Laboratory data

TbAl2 (in 19 kOe field) | experimental | Curie temperature 121 K